- ZnS (powder, 2p, higher-energy peak of doublet, for Zn): core-level binding energy (lab-measured) 1044.9 eV
- K2TaF7 (4f, ionization energy from vacuum level, lower-energy peak, for Ta): core-level binding energy (lab-measured) 35.7 eV